Experimental results

[lab-measured] Mg(OH)2 (293 K): density = 2.4 g/cm³
[lab-measured] MoF2O2 (298 K): density = 3.49 g/cm³
[lab-measured] PaF4 (monoclinic): density = 6.36 g/cm³
[lab-measured] NH4F (solid, given as specific gravity, 298 K): density = 1.009 g/cm³
[lab-measured] KCl0.402Br0.598 (Fm-3m, rock salt, X-ray density, 298 K): density = 2.473 g/cm³
[lab-measured] XeF5RuF6 (orthorhombic): density = 3.79 g/cm³
[lab-measured] SbSeI: density = 5.8 g/cm³
[lab-measured] CrF3 (R-3c, trigonal): density = 3.8 g/cm³
[lab-measured] CaAl2(Si2Al2O10)(OH)2 (margarite): density = 3.1 g/cm³
[lab-measured] KPb26Ag9Cu24Cl62(OH)48 (boleite, from specific gravity): density = 5.05 g/cm³
[lab-measured] LiMgBP2O8(H2O)3 (hexagonal, X-ray density, 173 K): density = 2.364 g/cm³
[lab-measured] BP: density = 2.97 g/cm³
[lab-measured] Be3Al2Si6O18 (beryl (emerald), natural gem, Cr-coloured): density = 2.71 g/cm³
[lab-measured] Nd2SiO4Se (orthorhombic, X-ray density, 111 K): density = 6.246 g/cm³
[lab-measured] CeB6 (cubic, 298 K): density = 4.69 g/cm³
[lab-measured] S (amorphous, μ (amorphous)): density = 1.95 g/cm³